- SiO2 (at 1064 nm, α-quartz, d14): second-harmonic coefficient (measured) -0.005 pm/V
- ZnTe (at 1058 nm, d14): second-harmonic coefficient (measured) 83 pm/V
- AgInSe2 (I-42d, chalcopyrite, d14, relative to GaAs d14 = 90 pm/V): second-harmonic coefficient (measured) 38 pm/V
- BaB2O4 (at 1060 nm, β, d11): second-harmonic coefficient (measured) 2.4 pm/V
- KNbO3 (at 1064 nm, d33, relative measurement): second-harmonic coefficient (measured) 22 pm/V
- BiB3O6 (at 1079.5 nm, d36): second-harmonic coefficient (measured) 2.4 pm/V
- BaB2O4 (at 1064 nm, d31): second-harmonic coefficient (measured) 0.04 pm/V
- NH4H2PO4 (at 694.3 nm, d14): second-harmonic coefficient (measured) 0.51 pm/V